Reported measurements

Q: What melting point has been measured for W (at standard atmospheric pressure)?
A: 3380 °C.

Task: give the experimental result for Ga5Mg2 (incongruent).
Answer: melting point 202 °C

Task: give the experimental result for Al (commercially pure).
Answer: melting point 659 °C

Task: give the experimental result for Mg2Si (cubic).
Answer: melting point 1102 °C

Q: What melting point has been measured for Al6Si2O13 (mullite, congruent, approximate)?
A: 1900 °C.

Task: give the experimental result for Ca(IO3)2(H2O)6 (orthorhombic).
Answer: melting point 42 °C

Q: What melting point has been measured for TiS (approximate)?
A: 2049 °C.

Task: give the experimental result for Na2CdCl4.
Answer: melting point 425 °C

Q: What melting point has been measured for PbSO4 (orthorhombic)?
A: 1170 °C.

Task: give the experimental result for MnTiO3 (hexagonal).
Answer: melting point 1360 °C

Q: What melting point has been measured for Mg (about 99.8% purity)?
A: 650 °C.

Task: give the experimental result for Ca2MgSi2O7 (akermanite, synthetic).
Answer: melting point 1458 °C